Reported measurements

formula & method & unit cell \\
\hline
ThNi (orthorhombic) & experiment & a = 14.51 Å, b = 4.31 Å, c = 5.73 Å \\
PbGa2S4 (orthorhombic) & experiment & c = 12.09 Å \\
Os0.3Ta0.7 (P42/mnm, sigma) & experiment & a = 9.88 Å, c = 5.14 Å \\
Ca5Si6O16(OH)2(H2O)6 (plombierite) & experiment & a = 11.25 Å, b = 7.34 Å, c = 27.99 Å \\
Cu0.84Al0.16 (fcc) & experiment & a = 3.65 Å \\
CaC2 (CaC2 I, tI6) & experiment & a = 3.88 Å, c = 6.37 Å \\
TaB (Bf) & experiment & a = 3.28 Å, c = 3.16 Å \\
K3Fe(CN)6 (monoclinic) & experiment & a = 13.42 Å, b = 10.4 Å, c = 8.38 Å \\
Ne (Fm-3m, fcc, 4 K) & experiment & a = 4.46 Å \\
CaZn5 (P6/mmm, CaCu5 type) & experiment & a = 5.43 Å, c = 4.2 Å \\
NbBr3.04 (upper limit of Nb3Br8 homogeneity range) & experiment & a = 7.26 Å, c = 12.94 Å \\
TmPdIn (P-62m, Fe2P type) & experiment & a = 7.63 Å, c = 3.73 Å \\
La2SnS5 (orthorhombic, La2SnS5 type) & experiment & c = 3.96 Å \\
CuInSe2 (I-42d, chalcopyrite, 300 K) & experiment & a = 5.78 Å, c = 11.6 Å \\
Sn3Pb6Sb3FeS16 (potosiite, pseudo-tetragonal subcell, triclinic) & experiment & a = 5.92 Å \\
Sr3Y2Ge3O12 (Ia-3d, garnet) & experiment & a = 13.09 Å \\